VC (face-centred cubic) | measured | Vickers hardness 2094 kgf/mm²
Pt0.908Ru0.092 (annealed at 800 C, 5 wt% Ru) | measured | Vickers hardness 160 kgf/mm²
CrSi2 (ceramic) | measured | Vickers hardness 1130 kgf/mm²
TiN0.97 (film, reactively sputtered at 0.13 mTorr N2, 50 gf load, 298 K) | measured | Vickers hardness 3250 kgf/mm²
Ir (polycrystal, hot forged) | measured | Vickers hardness 255 kgf/mm²
TaB2 (ceramic, hexagonal) | measured | Vickers hardness 1700 kgf/mm²
MoAl0.06Si1.94 (I4/mmm, polycrystal, C11b, 2 at.% Al alloy) | measured | Vickers hardness 729 kgf/mm²
ZnSnAs2 (chalcopyrite, microhardness, load 0.2-0.5 N) | measured | Vickers hardness 520 kgf/mm²
TiN (film, industrial PVD coating) | measured | Vickers hardness 2500 kgf/mm²
KB5O8(H2O)4 (25 g load, along a) | measured | Vickers hardness 49.7 kgf/mm²
Al2O3 (ceramic, white cutting-tool ceramic, 1 kg load, 10 s, 1273 K) | measured | Vickers hardness 780 kgf/mm²
TiN (HV 0.05 (50 gf load)) | measured | Vickers hardness 2100 kgf/mm²
Mg91Y5Cu4 (amorphous, rapidly quenched ribbon) | measured | Vickers hardness 140 kgf/mm²
Ru (annealed, approximate guide value) | measured | Vickers hardness 240 kgf/mm²
Pt0.947W0.053 (soft condition) | measured | Vickers hardness 160 kgf/mm²
AlCoCrFeNi (Pm-3m, polycrystal, B2 (CsCl type), arc-melted, HV0.5 load) | measured | Vickers hardness 550 kgf/mm²
TiN (Fm-3m, B1) | measured | Vickers hardness 2400 kgf/mm²
CoB2 (orthorhombic) | measured | Vickers hardness 2575 kgf/mm²
ZrSiO4 (1073 K) | measured | Vickers hardness 140 kgf/mm²
Nd2S3 | measured | Vickers hardness 330 kgf/mm²
MoS2 | measured | Vickers hardness 29 kgf/mm²
TiB2 | measured | Vickers hardness 3500 kgf/mm²
ZrC (Fm-3m, NaCl type, 0.2 kgf load) | measured | Vickers hardness 2890 kgf/mm²
TiC (Fm-3m, NaCl type) | measured | Vickers hardness 2850 kgf/mm²